Values from experiment

When LiCl is measured, the Schottky defect formation energy is 51 kcal/mol.
When CsBr is measured, the Schottky defect formation energy is 46.1 kcal/mol.